Measured properties

MnDy2S4 (orthorhombic) by measurement -> unit cell a = 12.61 Å, b = 12.72 Å, c = 3.77 Å
FeAsS (arsenopyrite type, 298 K) by measurement -> unit cell a = 5.75 Å
Al2O3 (γ) by measurement -> unit cell a = 7.926 Å
Hg2(NO3)2(H2O)2 (monoclinic) by measurement -> unit cell a = 8.64 Å, b = 7.52 Å, c = 6.3 Å
Ti4S5 (P63/mmc, hexagonal) by measurement -> unit cell a = 3.439 Å, c = 28.93 Å
Ho2SiO5 (B2/b setting, unique axis c, gamma 122.2 deg) by measurement -> unit cell a = 14.35 Å, b = 10.37 Å, c = 6.71 Å
Pb8Na2(PO4)2(SiO4)2(SO4)2 (P63/m, apatite) by measurement -> unit cell a = 9.79 Å, c = 7.29 Å
Al3(UO2)4(PO4)4(OH)5(H2O)5 (triangulite, triclinic) by measurement -> unit cell a = 10.39 Å, b = 10.56 Å, c = 10.6 Å
Sr1.85La0.1Eu0.05Si4.9Al0.1N8 (powder) by measurement -> unit cell a = 5.712 Å, b = 6.801 Å, c = 9.347 Å
Mn (Im-3m, δ, bcc, 1407 K) by measurement -> unit cell a = 3.081 Å
Al3Si3N5O3 (β) by measurement -> unit cell c = 2.992 Å
Al65Cu20Co15 (decagonal quasicrystal, period along tenfold axis, rounded, along c) by measurement -> unit cell c = 4 Å
Yb (α, cF4, 298 K) by measurement -> unit cell a = 5.485 Å
P (black, orthorhombic, 298 K) by measurement -> unit cell a = 3.32 Å, b = 10.52 Å, c = 4.39 Å
Sr1.66La1.33Mn2O7.12 (tetragonal layered perovskite) by measurement -> unit cell a = 3.875 Å, c = 20.11 Å
V2C (hP3) by measurement -> unit cell a = 2.91 Å